Measured properties

According to lab measurements, Ti0.8Al0.2 (α2, calorimetric) has a Debye temperature of 485 K. In the laboratory, CaO (elastic, 900 K) shows a Debye temperature of 637 K. According to lab measurements, VNi2Al (Fm-3m, Heusler) has a Debye temperature of 358 K. In the laboratory, Ag (Debye fit to specific heat over the temperature range, calorimetric, 35 to 873 K) shows a Debye temperature of 215 K. According to lab measurements, LiF (limit at 0 K, elastic) has a Debye temperature of 734.3 K. In the laboratory, NaCl (Fm-3m, NaCl structure, from elastic constants, zero pressure, elastic) shows a Debye temperature of 306.1 K. In the laboratory, BaF2 (Fm-3m) shows a Debye temperature of 283 K. According to lab measurements, Tl (at T about half the Debye temperature, calorimetric) has a Debye temperature of 90 K. According to lab measurements, Mg has a Debye temperature of 333 K. According to lab measurements, Hf2Rh (as-cast, calorimetric) has a Debye temperature of 176 K. According to lab measurements, Yb (α, elastic, 0 K) has a Debye temperature of 118 K. According to lab measurements, IrSb3 has a Debye temperature of 303 K. According to lab measurements, Cd (calorimetric) has a Debye temperature of 172 K. In the laboratory, Pt (calorimetric, 1 to 6 K) shows a Debye temperature of 222 K. In the laboratory, In (face-centred tetragonal, 298 K) shows a Debye temperature of 129 K. In the laboratory, AgInS2 (I-42d, chalcopyrite) shows a Debye temperature of 201 K. According to lab measurements, RbMnF3 (Pm-3m, cubic perovskite, from Hill-average sound velocities, elastic, 300 K) has a Debye temperature of 376.7 K. According to lab measurements, In has a Debye temperature of 109 K. According to lab measurements, ZnS (low-temperature limit, calorimetric) has a Debye temperature of 315 K. According to lab measurements, Pu (α, high-temperature value, from half the Debye temperature up to it, calorimetric) has a Debye temperature of 175 K. According to lab measurements, W (fitted from about one third of Debye temperature up to it, resistivity) has a Debye temperature of 333 K. In the laboratory, Th (limit T to 0 K, calorimetric) shows a Debye temperature of 160 K. According to lab measurements, Sr8Ga16Ge30 (from framework atomic displacement parameters, diffraction) has a Debye temperature of 313 K. In the laboratory, Hg (solid, approximate, 0 K) shows a Debye temperature of 75 K.